Values from experiment

In the laboratory, (Mg0.85Fe0.15)2SiO4 (Fd-3m, spinel) shows a unit cell of a = 8.11 Å. According to lab measurements, Fe0.333Co0.667 (bcc, 298 K) has a unit cell of a = 2.83 Å. According to lab measurements, KNaS (anti-PbCl2) has a unit cell of a = 7.82 Å, b = 4.6 Å, c = 8.33 Å. In the laboratory, HfMo2 (Fd-3m, MgCu2 type) shows a unit cell of a = 7.56 Å. In the laboratory, ErBO3 (P63/mmc, hexagonal) shows a unit cell of a = 3.77 Å, c = 8.81 Å. In the laboratory, K2NiF4 (I4/mmm, K2NiF4 type) shows a unit cell of a = 4.01 Å, c = 13.08 Å. In the laboratory, EuTe (Fm-3m, rock-salt) shows a unit cell of a = 6.57 Å. In the laboratory, Dy0.6Er0.4Al2 shows a unit cell of a = 7.82 Å.